Table 8. Band gap of some solids
Material	E_g (eV)
Mn15Si26	0.7
Mn2O3	0.45